{"formula": "CaCO3 (Pnma, aragonite, natural mineral, 0.20 wt% MgO)", "source": "measured", "density [g/cm³]": 2.9}